Reported measurements

| compound | refractive index, measured |
|---|---|
| TiO2 (at 355 nm) | 4.023 |
| Ca2Al4Si8O24(H2O)13 (R-3m, at 589 nm, chabazite, in the basal plane) | 1.484 |